formula, source, Vickers hardness [GPa]
"Ga2O3 (C2/m, (101) face, β)", measured, 9.7
"NaCl ((100) face, quasi-static loading)", measured, 0.166
Ni, measured, 0.64
"SiC (ceramic, 2.5 kg load)", measured, 32.5
Fe, measured, 1.5
NbC, measured, 20
"MgO (polycrystal, minimum versus grain size, 25 um grains, 0.5 kg load, 298 K)", measured, 5.5
"Cu (Fm-3m, fcc, Meyer hardness, 1.08 HV)", measured, 0.486